Experimental results

As measured, Ho (ferromagnetic moment at about 0 K) is found to have a saturation moment per atom of 10 μB.
As measured, Fe1.3Sn (P63/mmc, Ni2In type) is found to have a saturation moment per atom of 1 μB.
Tb2Co7B3 (P6/mmm) was studied experimentally, and its saturation moment per atom equals 0.87 μB.
As measured, EuSe (0 K) is found to have a saturation moment per atom of 3.4 μB.
GdFe2 was studied experimentally, and its saturation moment per atom equals 1.1 μB.
URhGe (low temperature) was studied experimentally, and its saturation moment per atom equals 0.14 μB.
As measured, MnSi (P213, B20, spontaneous moment per Mn; helimagnetic in zero field) is found to have a saturation moment per atom of 0.2 μB.
As measured, YFe11TiC0.9 is found to have a saturation moment per atom of 1.6 μB.
As measured, ZrZn2 is found to have a saturation moment per atom of 0.04 μB.
As measured, La0.8Sr0.2MnO3 (measured at 90 K, not extrapolated to 0 K, 90 K) is found to have a saturation moment per atom of 0.75 μB.
CuFe2O4 (spinel, depends on heat treatment) was studied experimentally, and its saturation moment per atom equals 0.19 μB.
As measured, Co2FeGa (low temperature compared to Tc) is found to have a saturation moment per atom of 1.3 μB.
Fe (from low-temperature saturation magnetisation) was studied experimentally, and its saturation moment per atom equals 2.2 μB.
NiFe2O4 (Fd-3m, spinel) was studied experimentally, and its saturation moment per atom equals 0.34 μB.
Ni (0 K) was studied experimentally, and its saturation moment per atom equals 0.61 μB.
Gd1.1Fe10Mo2 (I4/mmm, polycrystal, ThMn12 type, nominal composition, dominant phase, 298 K) was studied experimentally, and its saturation moment per atom equals 0.43 μB.
UGa2 (along [100], 4.2 K) was studied experimentally, and its saturation moment per atom equals 0.9 μB.
Ba3Mg2Fe24O41 (Z-type hexaferrite) was studied experimentally, and its saturation moment per atom equals 0.34 μB.
Mg1.3Fe1.4Ti0.3O4 (Fd-3m, polycrystal, spinel, quenched from 1200 C) was studied experimentally, and its saturation moment per atom equals 0.24 μB.
As measured, Y3Co0.10Fe4.80Si0.10O12 (Ia-3d, garnet, extrapolated to infinite field and 0 K, 0 K) is found to have a saturation moment per atom of 0.23 μB.
Fe2MnSi (Fm-3m, L2_1) was studied experimentally, and its saturation moment per atom equals 0.44 μB.
Y2Co14B (4.2 K) was studied experimentally, and its saturation moment per atom equals 1.1 μB.
Pd2MnSn (Fm-3m, L2_1) was studied experimentally, and its saturation moment per atom equals 1.1 μB.
ThCu3Mn4O12 (Im-3, distorted perovskite, NaMn7O12 type, 4.2 K) was studied experimentally, and its saturation moment per atom equals 0.65 μB.
As measured, Co2TiSn (Fm-3m, full Heusler) is found to have a saturation moment per atom of 0.49 μB.
As measured, SmCo12B6 (R-3m, SrNi12B6 type, 4.2 K) is found to have a saturation moment per atom of 0.36 μB.
As measured, Bi0.5La0.2Sr0.3MnO3 (ceramic, 4 K) is found to have a saturation moment per atom of 0.44 μB.
As measured, Li0.5Fe0.8Cr1.7O4 (spinel) is found to have a saturation moment per atom of 0.031 μB.
As measured, MnP (0 K) is found to have a saturation moment per atom of 0.65 μB.
As measured, Co2CrAl (low temperature compared to Tc) is found to have a saturation moment per atom of 0.33 μB.
As measured, Gd (extrapolated to 0 K, 0 K) is found to have a saturation moment per atom of 7.5 μB.
Co2CrIn (at 4.2 or 5 K) was studied experimentally, and its saturation moment per atom equals 0.29 μB.